Laboratory data

Experiments find that PtO2 (rutile type, the other two bonds of the octahedron, for Pt-O) has a bond length of 2 Å.
Experiment gives NiS2 (Pa-3, powder, pyrite type, for Ni-S) a bond length of 2.4 Å.
Experiment gives BaMnFeF7 (P21/c, mean of 12-coordination, for Ba-F) a bond length of 2.9 Å.
Experiments find that V2O3 (R-3c, corundum, metallic phase, for V-V) has a bond length of 2.7 Å.
Experiments find that Na2Ca14Si22Al2O58(OH)8(H2O)6 (reyerite, average over silicate tetrahedra, for Si-O) has a bond length of 1.6 Å.
Experiment gives NaCrSe2 (for Cr-Se) a bond length of 2.6 Å.
Experiments find that YBa2Cu3O7 (Cu(1)-O(2), for Cu-O) has a bond length of 1.8 Å.
Experiment gives LiNi0.85Co0.15O2 (R-3m, 3b site, shared with some Ni, for Li-O) a bond length of 2.1 Å.